Experimental results

Experiments find that C (Fd-3m, diamond, 298 K) has a heat capacity of 6.3 J/(mol K). Experiment gives Ir a heat capacity of 26.5 J/(mol K).